Laboratory data

Experiments find that Sn (gray tin) has an elastic constant C44 of 36.2 GPa.
Experiments find that Ni has an elastic constant C44 of 122 GPa.
Experiments find that ZnS (hexagonal, 298 K) has an elastic constant C44 of 28.7 GPa.
Experiment gives Tb (P63/mmc, α, hcp, adiabatic, 300 K) an elastic constant C44 of 21.4 GPa.
Experiment gives KBr (773 K) an elastic constant C44 of 4.4 GPa.
Experiments find that GaSb (F-43m, zincblende) has an elastic constant C44 of 43.3 GPa.
Experiments find that BaMgF4 (293 K) has an elastic constant C44 of 32.1 GPa.
Experiments find that H2O (ice, hexagonal, 268 K) has an elastic constant C44 of 3.19 GPa.
Experiments find that Fe3O4 (298 K) has an elastic constant C44 of 97.1 GPa.
Experiments find that PbTe (302 K) has an elastic constant C44 of 13 GPa.
Experiment gives C (Fd-3m, diamond, type I, 300 K) an elastic constant C44 of 576 GPa.
Experiment gives Al3Ti (tetragonal) an elastic constant C44 of 92 GPa.
Experiment gives Mg1.8Fe0.2SiO4 (olivine, 300 K) an elastic constant C44 of 63.7 GPa.
Experiment gives CaCO3 (R-3c, calcite, 298 K) an elastic constant C44 of 34.2 GPa.
Experiment gives CoO (110 K) an elastic constant C44 of 90 GPa.
Experiment gives C (Fd-3m, diamond, 149.3 K) an elastic constant C44 of 578.8 GPa.
Experiments find that GaN (P63mc, wurtzite) has an elastic constant C44 of 103 GPa.
Experiments find that Fe2.22Mg0.60Ca0.09Mn0.09Al2Si3O12 (garnet, 298 K) has an elastic constant C44 of 92.7 GPa.
Experiment gives Pd (cubic, adiabatic, 298 K) an elastic constant C44 of 72 GPa.
Experiments find that (TaSe4)2I (near the Peierls transition temperature range (260 K)) has an elastic constant C44 of 1.4 GPa.
Experiment gives CaF2 (fluorspar, 298 K) an elastic constant C44 of 33.8 GPa.
Experiments find that PbS (Fm-3m, rock salt) has an elastic constant C44 of 16.9 GPa.
Experiments find that KCl (Fm-3m, rock-salt, 293 K) has an elastic constant C44 of 6.2 GPa.
Experiments find that ZnO (zincite) has an elastic constant C44 of 44.8 GPa.
Experiment gives Ba0.4Na0.2NbO3 (orthorhombic mm2) an elastic constant C44 of 66.5 GPa.
Experiment gives Mg0.84Fe0.16SiO3 (orthorhombic (bronzite)) an elastic constant C44 of 83.1 GPa.
Experiment gives Ag0.9866Cd0.0134 an elastic constant C44 of 46.11 GPa.
Experiment gives Se (at ultrasonic frequency, piezoelectric semiconductor with relaxation) an elastic constant C44 of 18.3 GPa.
Experiments find that Y3Fe5O12 (adiabatic, 298 K) has an elastic constant C44 of 76.4 GPa.
Experiments find that In (77 K) has an elastic constant C44 of 7.54 GPa.
Experiment gives Ge (cubic, 298 K) an elastic constant C44 of 67.1 GPa.
Experiment gives MgAl7O11.5 (Fd-3m, spinel, 298 K) an elastic constant C44 of 158.6 GPa.